Experimental results

| composition | superconducting temperature [K], experimental |
|---|---|
| NbB2.5 (non-stoichiometric) | 6.3 |
| YBa2Cu2.94Zn0.06O6.83 (orthorhombic 1-2-3, zero resistance) | 58 |
| SrPd2Ge2 (I4/mmm, ThCr2Si2 type) | 3.1 |
| Tl2Ba2CuO6 (Tl-2201, highest reported, nominal oxygen content) | 90 |
| Pb0.8Mo5.1S6 (Chevrel) | 12 |
| DyNi2B2C | 6.5 |
| Cd (film, thin film) | 1.1 |
| TlSr2Y0.5Ca0.5Cu2O7 (P4/mmm, approximate maximum value) | 90 |
| Ta | 4.4 |
| Nb0.759Al0.241 (Pm-3n, A15, annealed, 50% of transition) | 18 |
| PbMo6S8 (Chevrel) | 14 |
| Nb10Mo35Ru35Rh10Pd10 (P63/mmc, hcp) | 5.6 |
| Ag7BF4O8 (cubic) | 0.15 |
| YBa2Cu2.85Fe0.15O7 (onset; nominal O7) | 50 |
| YBa1.5Sr0.5Cu3O7 (zero resistance, nominal composition) | 85 |
| ErRh4B4 (upper critical temperature of re-entrant superconductor) | 8.7 |
| Hg2Ba2CaCu2O8 (Hg-2212, highest reported, optimized doping, nominal oxygen content) | 44 |
| MoC (α) | 9.9 |
| U0.9934Th0.0066Be13 (zero field) | 0.74 |
| Bi2Sr2CaCu2O8 (2212, approximate maximum at optimal doping) | 90 |
| PbMo6S8 (Chevrel phase) | 14 |
| Bi2Sr2CaCu2O8 (Bi-2212, highest reported, possibly Pb-doped) | 90 |
| HgBa2CaCu2O6 (Hg-1212, oxygen excess of unstated delta) | 123 |
| Pr1.85Th0.15CuO4 (I4/mmm, T', onset, slightly oxygen deficient (O4-y)) | 23 |